composition, source, optical gap [eV]
"V2O5 (orthorhombic, E parallel a, along a)", measured, 2.23
"EuSe (absorption edge, Eu 4f to 5d, 300 K)", measured, 1.85
"CuSe2Cl (spectral reflectance, 298 K)", measured, 1.6
"Ge0.07GaN (film, 3.2e+15 carriers per cm³, wurtzite, direct, n-type, nominal composition, sputtered at 90 W, poorly crystalline, UV-Vis Tauc plot)", measured, 3.14
"RhSe3 (polycrystal, defect pyrite, trigonally distorted, n-type, composition approximate (Rh2/3Se2))", measured, 0.7
"B (R-3m, beta-rhombohedral, probes parallel to (101) planes, from maximum slope, impure sample, photoconductivity edge)", measured, 1.41
"La0.8Ca0.2Cr0.84Co0.1Fe0.06O3 (direct, UV-vis absorption)", measured, 2.29
"TiO2 (I41/amd, film, anatase, indirect, doped with nominal 0.75 at.% Sm, Tauc plot)", measured, 3.4
"SrTiO3 (powder, indirect, nanosheet powder, UV-vis diffuse reflectance)", measured, 3.2
"CdS (film, polycrystalline, chemical bath deposited, annealed in N2-O2, UV-visible transmission)", measured, 2.28
"SbSI (light polarised parallel to c, at absorption coefficient about 100 cm-1, optical absorption edge, along c)", measured, 1.84
"In2O3 (film, about 3.2 nm thick, printed from liquid In)", measured, 3.1
"ZnO (film, direct; DC-sputtered on PPC plastic, Tauc plot, 298 K)", measured, 3.33
"Bi2Te1.8Se1.2 (film, 1.1e+19 carriers per cm³, n-type, absorption edge not corrected for Burstein-Moss shift, FTIR transmission, 298 K)", measured, 0.32
"LiNbO3 (light polarised E parallel to c, optical absorption edge, along c)", measured, 3.83
"Hg0.806Cd0.194Te (n-type, Burstein-Moss shifted, effective donors 2.2e16 cm-3, infrared transmission, 200 K)", measured, 0.13
SrTiO3 (UV-Vis diffuse reflectance), measured, 3.22
"ZnIn2S4 (powder, direct Tauc plot, solvothermal in ethylene glycol at 120 C, diffuse reflectance)", measured, 2.58
"In2S3 (film, β, Sn-doped, Sn:In molar ratio 0.25%, direct-gap Tauc fit, Tauc plot)", measured, 2.71
"Ga2O3 (C2/m, film, β, single-crystalline (-201) film, 298 K)", measured, 4.87
"Cu2FeSnS4 (powder, ball-milled powder)", measured, 1.42
"Si (amorphous, film, hydrogenated a-Si:H, undoped, Tauc extrapolation)", measured, 1.9
"ZnTe (film, electrodeposited, annealed, UV-Vis absorption)", measured, 2.3
"MoO3 (film, CVD at 200 C, annealed at 300 C, mixed monoclinic and orthorhombic, Tauc plot)", measured, 3.09